Laboratory data

In the laboratory, InP (lattice-matched superlattice, with Ga0.47In0.53As, InP's edge is higher) shows a size of the conduction band offset of 250 meV.

According to lab measurements, In0.37Ga0.63As (film, strained-layer superlattice, with InP) has a size of the conduction band offset of 175 meV.

In the laboratory, In0.52Al0.48As (approximate, type II alignment, with InP) shows a size of the conduction band offset of 250 meV.

According to lab measurements, In0.53Ga0.47As (lattice matched, multi-quantum well, with InP, InP's edge is higher) has a size of the conduction band offset of 210 meV.

According to lab measurements, InAs0.12P0.88 (film, strained multiple quantum well, approximate, with InP) has a size of the conduction band offset of 75 meV.

In the laboratory, GaAs (from fit to tunneling oscillation positions, with Al0.3Ga0.7As, Al0.3Ga0.7As's edge is higher, 4.2 K) shows a size of the conduction band offset of 226 meV.

In the laboratory, In0.52Al0.48As (approximate, staggered type II, with InP) shows a size of the conduction band offset of 250 meV.

According to lab measurements, Al0.28In0.72P (film, grown by MOVPE, with Ga0.47In0.53As, Al0.28In0.72P's edge is higher) has a size of the conduction band offset of 620 meV.